Experimental results

Experiment gives Ga0.25In0.75As0.6P0.4 (film, two-dimensional electron gas at heterojunction with InP, 4.4e11 per cm2, 1.6 K) an electron mass of 0.059 m_e.